Reported measurements

Q: What Young's modulus has been measured for Si3N4 (whisker, tensile along its axis)?
A: 379 GPa.